Experimental results

- Hg2OCl (terlinguaite): unit cell (measured) a = 19.52 Å, b = 5.92 Å, c = 9.48 Å
- CuTlSe2 (I-42d, chalcopyrite, 298 K): unit cell (measured) a = 5.83 Å, c = 11.6 Å
- PbSbBiS4 (orthorhombic): unit cell (measured) a = 15.72 Å, b = 11.36 Å, c = 4.41 Å
- PuB4 (tetragonal): unit cell (measured) a = 7.1 Å, c = 4 Å
- Cu2P4O12 (Cu2P4O12 type cyclotetraphosphate): unit cell (measured) a = 12.55 Å, b = 8.08 Å, c = 9.57 Å
- Mo0.5Ta0.5S2 (R-3m): unit cell (measured) a = 3.25 Å, c = 18.14 Å
- KAl3(SO4)2(OH)6 (R3m, alunite, 298 K): unit cell (measured) a = 6.98 Å, c = 17.32 Å
- Y0.8Bi1.2O3 (Fm-3m, powder, fluorite, as-milled, mechanochemically synthesised): unit cell (measured) a = 5.47 Å
- Na3TlF6 (cryolite type): unit cell (measured) a = 5.72 Å, b = 5.9 Å, c = 8.29 Å
- GdI3 (R-3): unit cell (measured) a = 7.55 Å, c = 20.8 Å
- K2CrF6 (hexagonal): unit cell (measured) a = 5.69 Å, c = 9.34 Å
- NaAlSiO4 (polycrystal, calcium ferrite type, quenched to ambient pressure, 298 K): unit cell (measured) a = 10.17 Å
- ZnFe2O4 (Fd-3m, spinel, formed by heating natural sphalerite in air, 948 K): unit cell (measured) a = 8.48 Å
- RbCl (fcc, extrapolated from room temperature to static limit, zero-point motion removed, 0 K): unit cell (measured) a = 6.51 Å
- Ag2S (acanthite, monoclinic): unit cell (measured) a = 4.23 Å, b = 6.91 Å, c = 7.87 Å
- (NH4)2Sn(S2O7)3 (trigonal, 153 K): unit cell (measured) a = 9.93 Å, c = 11.05 Å
- EuS (fcc): unit cell (measured) a = 5.96 Å
- Cs3P3O9(H2O): unit cell (measured) a = 10.61 Å, b = 7.97 Å, c = 8.17 Å
- Ag3PO4 (P-43n, cubic): unit cell (measured) a = 6 Å
- K4Pt2(P2O5H2)4Br(H2O)3 (P4/mbm): unit cell (measured) a = 13.24 Å, c = 8.19 Å
- V2PC (P63/mmc): unit cell (measured) a = 3.08 Å, c = 10.9 Å
- Eu2O2S (P-3m1, La2O3 type): unit cell (measured) a = 3.87 Å, c = 6.69 Å
- Na8(WO4)Si6Al6O24 (WO4-nosean): unit cell (measured) a = 9.18 Å
- Na5V3F14 (powder, chiolite type, tetragonal, 298 K): unit cell (measured) a = 7.33 Å, c = 10.36 Å
- Zr(PO3)4 (orthorhombic Pca21): unit cell (measured) a = 20.5 Å, b = 9.76 Å, c = 8.49 Å
- C (hexagonal diamond, 298 K): unit cell (measured) a = 2.52 Å
- Y1.12Bi1.89Fe5O12 (Ia-3d, garnet): unit cell (measured) a = 12.53 Å
- (Bi0.35Na0.35)0.98Ba0.02Sr0.3TiO3 (powder, perovskite, hexagonal axes, calcined at 800 C): unit cell (measured) a = 5.51 Å, c = 13.54 Å
- SrAl3(PO4)2(OH)5(H2O) (R-3m): unit cell (measured) a = 6.98 Å, c = 16.55 Å
- ScCoC2 (PbFCl-type or UCoC2-type structure): unit cell (measured) a = 3.33 Å, c = 7.29 Å
- BiSeI (BiSCl type): unit cell (measured) a = 8.71 Å, b = 4.19 Å, c = 10.54 Å
- Mn2Ti (P63/mmc, MgZn2 type (C14)): unit cell (measured) a = 4.83 Å, c = 7.92 Å